formula, source, heat capacity [J/(mol K)]
"Lu2O3 (Ia-3, Mn2O3 type, 293 K)", measured, 102.1
"Sb (mean over temperature range, 290 to 365 K)", measured, 25.9
"Ca3MgSi2O8 (merwinite, 296.43 K)", measured, 251.6
"Pr (mean over 0-100 C, 273 to 373 K)", measured, 26.8
Ba (bcc), measured, 26.1
"Ag3SbS3 (pyrargyrite, 323 K)", measured, 172
Cr (298 K), measured, 23.27
"NH4ClO4 (solid, 298 K)", measured, 128.1